composition & method & longitudinal speed of sound [km/s] \\
\hline
Ni (plate (bulk) velocity) & experiment & 5.6 \\
K2.8Li1.55Nb5.11O15 (tetragonal, Hill average of single-crystal constants, adiabatic, 298 K) & experiment & 6.5 \\
Na0.47Ca0.53Al1.53Si2.47O8 (plagioclase, along [010]) & experiment & 7.8 \\
KNiF3 (Pm-3m, perovskite, Hill average of measured single-crystal constants, 298 K) & experiment & 6 \\
NaBrO3 (along [110], 298 K) & experiment & 3.9 \\
HgTe (along [111], 290 K) & experiment & 3 \\
Ir (quasi-isotropic, 298 K) & experiment & 5.4 \\
SiO2 (quartz, natural quartz) & experiment & 5.7 \\